Experimental results

Ni4B3 (orthorhombic o-Ni4B3) | lab-measured | unit cell a = 11.953 Å, b = 2.981 Å, c = 6.569 Å
Ti (Im-3m, bcc, high-temperature phase, above 880 C) | lab-measured | unit cell a = 3.32 Å